{"formula": "Al2O3 (ceramic, at 1 MHz, 1% porosity, 293 K)", "source": "experimental", "static permittivity": 11}
{"formula": "Li2SiO3 (1 kHz to 10 MHz)", "source": "experimental", "static permittivity": 6.7}
{"formula": "GaAs", "source": "experimental", "static permittivity": 13}
{"formula": "GaTe (monoclinic, in the basal plane)", "source": "experimental", "static permittivity": 9.7}
{"formula": "Pb0.76Ca0.24TiO3 (ceramic, perovskite, along polarisation direction, constant stress assumed)", "source": "experimental", "static permittivity": 220}
{"formula": "Al2O3 (α (sapphire), at 1 MHz, along c, 298 K)", "source": "experimental", "static permittivity": 12}
{"formula": "Ba0.07K0.45Bi0.47TiO3 (ceramic, 298 K)", "source": "experimental", "static permittivity": 837}
{"formula": "CaTeO3 (ceramic, at 10 GHz)", "source": "experimental", "static permittivity": 17}